Experiment gives CdTe a hole mass of 0.72 m_e.
Experiment gives Si (density-of-states, light holes) a hole mass of 0.15 m_e.
Experiment gives CrSi2 (P6222, C40, in the basal plane) a hole mass of 3 m_e.
Experiment gives Ge (Fd-3m, diamond, split-off) a hole mass of 0.084 m_e.
Experiments find that GaSb (perpendicular component, heavy holes) has a hole mass of 0.36 m_e.
Experiment gives GaSb (cubic, light holes) a hole mass of 0.05 m_e.
Experiments find that GaP (F-43m, sphalerite, near k = 0 along [111], heavy holes) has a hole mass of 0.67 m_e.
Experiments find that GaSb (F-43m, zincblende, light holes, 30 K) has a hole mass of 0.042 m_e.
Experiment gives CdInTe2 (tetragonal (β)) a hole mass of 0.18 m_e.
Experiments find that ZnSnAs2 has a hole mass of 0.35 m_e.
Experiments find that Si (density-of-states) has a hole mass of 0.55 m_e.
Experiments find that InSb (zincblende, heavy holes) has a hole mass of 0.34 m_e.
Experiments find that InP (averaged value) has a hole mass of 0.4 m_e.
Experiment gives GaAs (heavy holes) a hole mass of 0.48 m_e.
Experiment gives C (Fd-3m, diamond, light holes) a hole mass of 0.25 m_e.
Experiment gives InAs (heavy holes, 300 K) a hole mass of 0.37 m_e.